Experimental results

- Mn4Si7 (P-4c2, 298 K): unit cell (lab-measured) c = 17.463 Å
- Na2VF5O (Fm-3m): unit cell (lab-measured) a = 8.454 Å
- TiNi (martensite, monoclinic, 50 at.% Ni; unique axis c, gamma 96.8 deg): unit cell (lab-measured) a = 2.889 Å, b = 4.622 Å, c = 4.12 Å
- LuF3 (orthorhombic): unit cell (lab-measured) a = 6.15 Å, b = 6.76 Å, c = 4.47 Å
- NbSi2 (hexagonal): unit cell (lab-measured) c = 6.59 Å
- CsHSO4 (powder, III): unit cell (lab-measured) a = 7.304 Å, b = 5.81 Å, c = 5.491 Å
- PrN (Fm-3m, B1): unit cell (lab-measured) a = 5.163 Å
- La3F3Si3O9 (P-62c, bastnaesite-related): unit cell (lab-measured) a = 7.083 Å, c = 10.895 Å
- Ca(Nd0.5Nb0.5)O3 (perovskite, monoclinic): unit cell (lab-measured) a = 4.05 Å, b = 4.05 Å, c = 4.05 Å
- Re0.83Hf0.17 (I-43m, chi, α-Mn type (A12), composition approximate): unit cell (lab-measured) a = 9.713 Å
- Ba0.75Ca0.25TiO3 (P4mm, ceramic, tetragonal perovskite, sintered at 1450 C): unit cell (lab-measured) a = 3.956 Å, c = 4 Å
- Sr2VO3.64 (I4/mmm, powder, K2NiF4 type (n=1 layered perovskite)): unit cell (lab-measured) a = 3.829 Å, c = 12.6 Å
- Pb4SCl6 (orthorhombic): unit cell (lab-measured) a = 4.23 Å, b = 9.22 Å, c = 14.96 Å
- Cu2Cd2F6S (rhombohedral, hexagonal axes): unit cell (lab-measured) a = 15.238 Å, c = 18.34 Å
- Rb2NaLuCl6 (tetragonal elpasolite): unit cell (lab-measured) a = 10.494 Å, c = 10.57 Å
- PrSF (P4/nmm, powder, PbFCl type): unit cell (lab-measured) a = 3.94 Å
- PuO2B8O11(OH)4: unit cell (lab-measured) a = 6.439 Å, b = 16.714 Å, c = 10.965 Å
- CuNd3GeSe7 (hexagonal): unit cell (lab-measured) a = 10.519 Å
- Sn4P3 (hR7): unit cell (lab-measured) a = 3.968 Å, c = 35.33 Å
- Cs2CuCl4(H2O)2: unit cell (lab-measured) a = 7.92 Å, c = 8.24 Å
- CoCr2O4 (Fd-3m, spinel): unit cell (lab-measured) a = 8.332 Å
- La1.85Sr0.15CuO4 (I4/mmm, tetragonal, 300 K): unit cell (lab-measured) a = 3.775 Å
- NaBr (Fm-3m, rock salt): unit cell (lab-measured) a = 5.95 Å
- Pu6Fe (I4/mcm, U6Mn type): unit cell (lab-measured) a = 10.405 Å, c = 5.349 Å